Experiments find that YB66 (polycrystal, 100 g load) has a Knoop hardness of 2620 kgf/mm².

Experiment gives Si3N4 (ceramic, pressureless sintered) a Knoop hardness of 1300 kgf/mm².

Experiments find that C (diamond) has a Knoop hardness of 8000 kgf/mm².

Experiment gives ZnS (polycrystal) a Knoop hardness of 354 kgf/mm².

Experiments find that SiO2 (quartz) has a Knoop hardness of 741 kgf/mm².

Experiments find that KCl (rocksalt) has a Knoop hardness of 9.3 kgf/mm².

Experiment gives SiO2 (parallel to optical axis, 100 g load, along c) a Knoop hardness of 710 kgf/mm².

Experiments find that B4C (100 g load, molded, random orientation) has a Knoop hardness of 2755 kgf/mm².

Experiment gives HgS (α) a Knoop hardness of 91 kgf/mm².

Experiments find that Al (Fm-3m, (111) face, fcc, along [1-10]) has a Knoop hardness of 17 kgf/mm².

Experiment gives BN (F-43m, zincblende) a Knoop hardness of 5200 kgf/mm².

Experiment gives B (film, CVD boron fibre on tungsten core) a Knoop hardness of 3200 kgf/mm².

Experiment gives CaCO3 (calcite, approximate value) a Knoop hardness of 140 kgf/mm².

Experiments find that B4C (100 g load, typical value) has a Knoop hardness of 2750 kgf/mm².

Experiments find that ThO2 (cubic) has a Knoop hardness of 1000 kgf/mm².

Experiments find that HoB4 (tetragonal) has a Knoop hardness of 1680 kgf/mm².

Experiment gives Al23O27N5 (ceramic, ALON, cubic, 293 K) a Knoop hardness of 1970 kgf/mm².

Experiment gives Al2SiO4F2 (topaz, typical value) a Knoop hardness of 1330 kgf/mm².

Experiment gives SiO2 (amorphous, fused silica, 50 g load) a Knoop hardness of 644 kgf/mm².

Experiment gives BN (cubic) a Knoop hardness of 5000 kgf/mm².

Experiments find that SiC (ceramic, commercial armour ceramic, density 3.15 g/cm3) has a Knoop hardness of 2800 kgf/mm².

Experiment gives SiO2 (quartz) a Knoop hardness of 790 kgf/mm².

Experiments find that UO2.145 (500 g load) has a Knoop hardness of 880 kgf/mm².

Experiments find that CdTe has a Knoop hardness of 54 kgf/mm².

Experiments find that Al2O3 (α, HK-0.1, load 0.1 kgf) has a Knoop hardness of 2000 kgf/mm².

Experiment gives CaO (Fm-3m, rock salt) a Knoop hardness of 550 kgf/mm².

Experiments find that Mo2B5 has a Knoop hardness of 2350 kgf/mm².

Experiment gives KCl (Fm-3m, (100) face, NaCl type, along [100]) a Knoop hardness of 9.5 kgf/mm².

Experiment gives KBr a Knoop hardness of 6.5 kgf/mm².

Experiment gives C (diamond) a Knoop hardness of 9000 kgf/mm².

Experiments find that ZrO2 has a Knoop hardness of 1200 kgf/mm².

Experiments find that MnO (Fm-3m, (110) face, rocksalt, along [1-10]) has a Knoop hardness of 287 kgf/mm².